Values from experiment

Experiments find that CdTe (zincblende) has a static permittivity of 10.7.